Values from experiment

As measured, Mn2Fe(PO4)2(OH)(H2O)4 (manganosegelerite) is found to have a unit cell of a = 14.89 Å, b = 18.79 Å, c = 7.408 Å.

As measured, CuS (covellite) is found to have a unit cell of a = 3.794 Å, c = 16.341 Å.

As measured, TiAg (P4/mmm, L1_0 (CuAu type), ordered f.c. tetragonal, face-centred tetragonal cell) is found to have a unit cell of a = 4.104 Å, c = 4.077 Å.

H3NBH3 (tetragonal (high-temperature)) was studied experimentally, and its unit cell equals a = 5.234 Å.

Cd3As2 (I41cd, α, tetragonal, 300 K) was studied experimentally, and its unit cell equals a = 12.67 Å.

As measured, BaZr0.8Y0.2O3 (cubic perovskite, oxygen-deficient O3-y, 298 K) is found to have a unit cell of a = 4.201 Å.

Ag (Fm-3m, fcc) was studied experimentally, and its unit cell equals a = 4.07 Å.

As measured, TmRhO3 (orthorhombic) is found to have a unit cell of a = 5.203 Å, b = 5.697 Å, c = 7.543 Å.

As measured, Ti4O7 (γ, triclinic cell, 298 K) is found to have a unit cell of b = 7.133 Å.

As measured, Na5P3O10 (monoclinic) is found to have a unit cell of a = 18.55 Å, b = 5.363 Å, c = 9.643 Å.

Rh (cF4) was studied experimentally, and its unit cell equals a = 3.804 Å.

As measured, VB2 is found to have a unit cell of a = 2.998 Å.

Sm6FeGe2S14 (hexagonal) was studied experimentally, and its unit cell equals a = 9.962 Å, c = 5.767 Å.

As measured, Cd (hcp) is found to have a unit cell of a = 2.98 Å, c = 5.62 Å.

Pu (powder, α, enriched to 99.9% 242Pu, 140 K) was studied experimentally, and its unit cell equals a = 6.133 Å, b = 4.782 Å, c = 10.896 Å.

As measured, Ni48.8Mn29.7Ga21.5 (7M martensite, near-orthorhombic, cubic parent-phase axes) is found to have a unit cell of a = 6.19 Å, b = 5.8 Å, c = 5.53 Å.